[measured] BaTiO3 (approximate, La-doped, 298 K): electron mobility = 0.5 cm²/(V s)